Laboratory data

TiO2 (P42/mnm, at 600 nm, rutile) by measurement -> birefringence 0.287
Na2SO4 (at 589 nm, thenardite) by measurement -> birefringence 0.015
AgI (at 589 nm, iodyrite) by measurement -> birefringence 0.01
Ca4GdO(BO3)3 (at 532 nm) by measurement -> birefringence 0.035
CaMgSi2O6 (C2/c, diopside) by measurement -> birefringence 0.025
Fe2SiO4 (at 589 nm, fayalite) by measurement -> birefringence 0.05
AgGaGe2Se6 (Fdd2, at 1064.2 nm, n_a - n_c, biaxial) by measurement -> birefringence 0.114
Al2SiO5 (kyanite, average value for the natural mineral) by measurement -> birefringence 0.0165